NaClO3 | measured | formation enthalpy -84.8 kcal/mol
AsI3 (R-3, BiI3 type, 298 K) | measured | formation enthalpy -13.7 kcal/mol
KIO3 (298 K) | measured | formation enthalpy -121.69 kcal/mol
CoF2 (298 K) | measured | formation enthalpy -159 kcal/mol
CoS (298 K) | measured | formation enthalpy -20.2 kcal/mol
UO2F2 (298 K) | measured | formation enthalpy -391.3 kcal/mol
CeS (298 K) | measured | formation enthalpy -118 kcal/mol
NiO | measured | formation enthalpy -61.5 kcal/mol
PtBr4 (298 K) | measured | formation enthalpy -33.6 kcal/mol
Na2H2P2O5 | measured | formation enthalpy -506 kcal/mol
Al2Si2O5(OH)4 (kaolinite) | measured | formation enthalpy -983.5 kcal/mol
PbCl2 (298 K) | measured | formation enthalpy -85.6 kcal/mol
NaNO3 | measured | formation enthalpy -110.7 kcal/mol
NaClO4 (II) | measured | formation enthalpy -92.18 kcal/mol
CuH (298 K) | measured | formation enthalpy 5.1 kcal/mol
Hg(N3)2 (298 K) | measured | formation enthalpy 133 kcal/mol
H2O (ice, at 0 C, from gaseous H2 and O2, 273 K) | measured | formation enthalpy -70.4 kcal/mol
TlCl (298 K) | measured | formation enthalpy -48.6 kcal/mol
CeSn3 (Pm-3m, AuCu3 type, 298 K) | measured | formation enthalpy -49.08 kcal/mol
Ba3P2 (298 K) | measured | formation enthalpy -118 kcal/mol
Al2SiO5 (sillimanite, 298 K) | measured | formation enthalpy -618.4 kcal/mol
ZnBr2 (298 K) | measured | formation enthalpy -77 kcal/mol
Na2SO4 (III, 298 K) | measured | formation enthalpy -330.9 kcal/mol
SiO2 (α cristobalite, 298 K) | measured | formation enthalpy -217.37 kcal/mol
Pr2O3 | measured | formation enthalpy -412.4 kcal/mol
NH4NO3 (solid) | measured | formation enthalpy -88 kcal/mol
RbCl (Fm-3m, NaCl structure, 298 K) | measured | formation enthalpy -103.4 kcal/mol
Nb2N (298 K) | measured | formation enthalpy -61 kcal/mol
U(SO4)2 (298 K) | measured | formation enthalpy -554 kcal/mol
InP | measured | formation enthalpy -22 kcal/mol
Mn(NH3)6Cl2 (298 K) | measured | formation enthalpy -267.8 kcal/mol
TiAl3 | measured | formation enthalpy -34 kcal/mol